Measured properties

As measured, CoBr2(H2O)6 (CoCl2·6H2O type, 298 K) is found to have a unit cell of a = 11.029 Å, b = 7.178 Å, c = 6.908 Å.
As measured, Lu2CoGa8 (P4/mmm, Ho2CoGa8 type) is found to have a unit cell of a = 4.178 Å, c = 10.87 Å.
As measured, HgS (α-HgS) is found to have a unit cell of a = 4.149 Å, c = 9.495 Å.
Rb2NaFeF6 (Fm-3m, elpasolite) was studied experimentally, and its unit cell equals a = 8.462 Å.
MgPb2TeO6 (powder, cubic, 298 K) was studied experimentally, and its unit cell equals a = 7.994 Å.
As measured, CaTh(PO4)2(H2O) (P6222, brockite, natural mineral, minor rare earths and carbonate) is found to have a unit cell of a = 6.98 Å, c = 6.4 Å.
Nd26(Co0.6Ga0.4)17 (Sm26(Co0.65Ga0.35)17 type) was studied experimentally, and its unit cell equals a = 11.88 Å, c = 15.24 Å.
As measured, Ni51.2Mn31.1Ga17.7 (cubic austenite, above martensitic transition near 446 K) is found to have a unit cell of a = 5.91 Å.
As measured, Fe2O3 (δ, hexagonal) is found to have a unit cell of a = 5.09 Å, c = 4.41 Å.
ZnCl2 (I-42d, α) was studied experimentally, and its unit cell equals a = 5.398 Å.
As measured, PbCu(SO4)(OH)2 (linarite) is found to have a unit cell of a = 9.68 Å, b = 5.65 Å, c = 4.68 Å.
As measured, C8OsF6 (first-stage graphite intercalation compound, hexagonal) is found to have a unit cell of a = 4.92 Å, c = 8.1 Å.
As measured, NbN (Fm-3m, B1 (NaCl type)) is found to have a unit cell of a = 4.385 Å.
As measured, Fe2Al4O2(SiO4)2(OH)4 (chloritoid 2M2) is found to have a unit cell of a = 9.482 Å, b = 5.485 Å, c = 18.18 Å.
As measured, CuZn3 (film, ε, in cold-sprayed Cu-Zn coating, 360 C air) is found to have a unit cell of a = 2.757 Å, c = 4.3 Å.
As measured, ZrNi2 (Fd-3m, MgCu2 type (C15)) is found to have a unit cell of a = 6.925 Å.